Task: give the experimental result for Nd1.107Fe4B4 (magnetisation in 1.8 T, 4.2 K).
Answer: saturation moment per atom 0.264 μB

Task: give the experimental result for Co20Al3B6 (Fm-3m, Cr23C6 type).
Answer: saturation moment per atom 0.41 μB

Task: give the experimental result for Mg1.2Fe1.6Sn0.2O4 (Fd-3m, spinel, quenched from 900 C).
Answer: saturation moment per atom 0.266 μB

Task: give the experimental result for Co (hexagonal, near 0 K).
Answer: saturation moment per atom 1.715 μB

Task: give the experimental result for CoFe2O4 (spinel).
Answer: saturation moment per atom 0.563 μB

Q: What saturation moment per atom has been measured for CoS2 (along [100], 2 K)?
A: 0.309 μB.

Q: What saturation moment per atom has been measured for Fe2O3 (γ, per Fe8/3O4 formula unit)?
A: 0.48 μB.

Task: give the experimental result for Fe (crystalline metal).
Answer: saturation moment per atom 2.2 μB

Q: What saturation moment per atom has been measured for Co (P63/mmc, hcp, 0 K)?
A: 1.72 μB.

Q: What saturation moment per atom has been measured for Ag5Cr3F14 (powder, extrapolated to 0 K)?
A: 0.135 μB.

Task: give the experimental result for Na5Fe2CoF14 (chiolite type).
Answer: saturation moment per atom 0.197 μB

Q: What saturation moment per atom has been measured for Y3Co11B4 (at 10 T, 4.2 K)?
A: 0.25 μB.

Q: What saturation moment per atom has been measured for Zn0.95Mn0.05O (film, PLD film on ZnO, grown at 200 C)?
A: 0.013 μB.

Q: What saturation moment per atom has been measured for NpN (NaCl type)?
A: 0.7 μB.

Task: give the experimental result for Fe3O4 (Fd-3m, inverse spinel, extrapolated to 0 K from magnetization above 120 K).
Answer: saturation moment per atom 0.581 μB

Q: What saturation moment per atom has been measured for NiPdF6 (R-3, LiSbF6 type, 4.2 K)?
A: 0.177 μB.

Task: give the experimental result for EuOs4Sb12 (filled skutterudite, printed per Eu).
Answer: saturation moment per atom 0.353 μB

Q: What saturation moment per atom has been measured for Gd2Fe14B (tetragonal, 300 K)?
A: 1.03 μB.

Q: What saturation moment per atom has been measured for Nd2Co7B3 (P6/mmm)?
A: 0.817 μB.

Q: What saturation moment per atom has been measured for ErMn2 (P63/mmc, C14 (MgZn2 type))?
A: 2.62 μB.

Q: What saturation moment per atom has been measured for GdOs2 (P63/mmc, MgZn2 type, 0 K)?
A: 2.23 μB.

Task: give the experimental result for LaCo13 (Fm-3c, NaZn13 type).
Answer: saturation moment per atom 1.45 μB

Q: What saturation moment per atom has been measured for Co (saturation moment)?
A: 1.72 μB.

Q: What saturation moment per atom has been measured for CoS2 (Pa-3, pyrite)?
A: 0.3 μB.